Laboratory data

| composition | activation energy of ionic conduction [eV], experimental |
|---|---|
| BaF2 (from sigma T fit, 893 to 1173 K) | 1.6 |
| CsBr (Pm-3m, CsCl structure, 573 to 748 K) | 1.3 |
| NaCl (low-temperature range, from ln(sigma) vs 1/T, 643 to 833 K) | 0.88 |
| NaF (from fit of sigma, not sigma T, 1123 to 1265 K) | 2.2 |